[experimental] Rb (Im-3m, bcc, extrapolated to 4 K from 78-170 K data, 4 K): elastic constant C44 = 2.21 GPa
[experimental] Pb (Fm-3m, fcc, 298 K): elastic constant C44 = 14.4 GPa
[experimental] Ar (Fm-3m, fcc, adiabatic, low temperature): elastic constant C44 = 2 GPa
[experimental] NaCl (adiabatic, 300 K): elastic constant C44 = 12.7 GPa
[experimental] SrF2: elastic constant C44 = 30.4 GPa
[experimental] Pb0.9765Tl0.0235 (296 K): elastic constant C44 = 14.71 GPa
[experimental] SrO (cubic, 300 K): elastic constant C44 = 59 GPa
[experimental] Na (extrapolated to 0 K, 0 K): elastic constant C44 = 6.22 GPa